Values from experiment

formula & method & elastic constant C44 [GPa] \\
\hline
BaF2 (adiabatic, 298 K) & experiment & 25 \\
SrO (240 K) & experiment & 59.3 \\
FeS2 (pyrite, 298 K) & experiment & 109.4 \\
MgO (cubic) & experiment & 151.4 \\
(ZrO2)0.8448(Y2O3)0.1552 (cubic, 673 K) & experiment & 59.9 \\
Bi12SiO20 (I23, cubic) & experiment & 25 \\
KI (300 K) & experiment & 3.64 \\
Ca0.591Na0.409Mg0.591Al0.409Si2O6 (omphacite, hydrous, about 710 ppm water) & experiment & 75.7 \\
Mg1.89Si0.97H0.33O4 (Fd-3m, hydrous ringwoodite (γ)) & experiment & 117 \\
RbGa(SO4)2(H2O)12 (alum) & experiment & 8.53 \\
GaP (cubic) & experiment & 70.5 \\
Pb (adiabatic, 298 K) & experiment & 14.9 \\
Te (295 K) & experiment & 31.3 \\
NH4Cl (Pm-3m, CsCl type, at 10 MHz, 300 K) & experiment & 8.875 \\
ThO2 & experiment & 79.43 \\
NaF (Fm-3m, rocksalt, low-temperature limit) & experiment & 28.8 \\
LiF (293 K) & experiment & 63 \\
Fe2O3 (hematite) & experiment & 85 \\
Mg (P63/mmc, hcp, 298 K) & experiment & 16.8 \\
MgAl2O4 (298 K) & experiment & 153 \\
TlBr (300 K) & experiment & 7.48 \\
Si (cubic) & experiment & 81 \\
RbAl(SO4)2(H2O)12 (alum) & experiment & 8.44 \\
CsI (Pm-3m, CsCl type, 298 K) & experiment & 6.29 \\
PbTe (200 K) & experiment & 14.04 \\
Li2GeO3 (orthorhombic, 293 K) & experiment & 59 \\
LiF (Fm-3m, NaCl structure, 1023 K) & experiment & 48.7 \\
La3Ga5.5Ta0.5O14 (langatate) & experiment & 51.1 \\
Fe (adiabatic, 298 K) & experiment & 116.5 \\
Ru (hexagonal, 298 K) & experiment & 180.6 \\
Mg1.82Fe0.18SiO4 (Fd-3m, ringwoodite, nominally dry) & experiment & 130 \\
(NH4)2SO4 (293 K) & experiment & 10.25 \\